Experimental results

- AlAs (F-43m, zincblende): static permittivity (lab-measured) 10
- YBa2SnO5.5 (perovskite, at 1 MHz): static permittivity (lab-measured) 10
- Ag3AsS3 (R3c, proustite, eps11, unclamped, at 20 MHz, along a): static permittivity (lab-measured) 16.5
- ZnS (F-43m, sphalerite, 77 K): static permittivity (lab-measured) 8.08
- Al2O3 (R-3c, sapphire, at 1 MHz): static permittivity (lab-measured) 10.5
- SnS2 (in the basal plane): static permittivity (lab-measured) 17.8
- BaTiO3 (constant stress (free), along a): static permittivity (lab-measured) 2920
- SiO2 (amorphous, at 1 MHz, silica fiber): static permittivity (lab-measured) 3.78
- Sn2P2S6 (ferroelectric, eps11, at 1 kHz, nominally pure yellow crystal, along x-axis, 298 K): static permittivity (lab-measured) 230
- LiNbO3 (clamped (constant strain), in the basal plane): static permittivity (lab-measured) 43.9
- SiO2: static permittivity (lab-measured) 3.8
- AlN (ceramic, at 1 kHz, 298 K): static permittivity (lab-measured) 8.7
- BeO (ceramic, at MHz, commercial sintered ceramic): static permittivity (lab-measured) 6.5
- TiO2 (P42/mnm, ceramic, rutile, microwave frequency, 93% dense, slightly oxygen-deficient): static permittivity (lab-measured) 96
- C (diamond, high-pressure diamond): static permittivity (lab-measured) 5.7
- SiO2 (amorphous, film, thermally grown film): static permittivity (lab-measured) 4
- La3Ga5SiO14 (at 6.9 GHz, in the basal plane, 300 K): static permittivity (lab-measured) 18.15
- Bi4V2O11 (made by combustion synthesis): static permittivity (lab-measured) 63
- Pb(Zr0.384Ti0.416Zn0.02613Ni0.00653Li0.0105Mn0.02Nb0.12315Sb0.01368)O3 (ceramic, constant stress, poled, sintered 1200 C): static permittivity (lab-measured) 1653
- Bi0.5Na0.5TiO3 (ceramic, perovskite, rhombohedral, at 100 kHz, 95% dense, 298 K): static permittivity (lab-measured) 705
- Al2O3 (R-3c, ceramic, α (corundum), at 1 MHz, 99.9% alumina, grain size 15-45 um, 298 K): static permittivity (lab-measured) 10.1
- Ba11Nb8TiO33 (ceramic, microwave frequency): static permittivity (lab-measured) 43.5
- SiO2 (quartz, unclamped, along a): static permittivity (lab-measured) 4.52
- Ca0.16Sm0.16Li0.3Nd0.3TiO3 (ceramic, at microwave frequency): static permittivity (lab-measured) 110
- Al2O3 (α): static permittivity (lab-measured) 9.7
- GaAs (for longitudinal-wave transducer element): static permittivity (lab-measured) 12.5
- Sr(In0.5Nb0.5)O3 (ceramic, at microwave frequency): static permittivity (lab-measured) 26
- CaSO4(H2O)2 (component eps33, 298 K): static permittivity (lab-measured) 10.3
- AlP (F-43m, zincblende, derived from optical data): static permittivity (lab-measured) 9.8
- TlCl (at 1 to 100 kHz, 293 K): static permittivity (lab-measured) 32.2
- SiO2 (quartz, constant stress, along a): static permittivity (lab-measured) 4.52
- PbYb0.25Nb0.25Ti0.5O3 (film, perovskite, epitaxial (111) film, along [111]): static permittivity (lab-measured) 1300